Laboratory data

Q: What extinction coefficient has been measured for InAs (at 1060 nm, 298 K)?
A: 0.4.

Task: give the experimental result for Pd (film, at 1937 nm).
Answer: extinction coefficient 9.9

Task: give the experimental result for Al (at 532 nm, 298 K).
Answer: extinction coefficient 6.5

Q: What extinction coefficient has been measured for Au (film, at 4830 nm, electrolytically deposited)?
A: 33.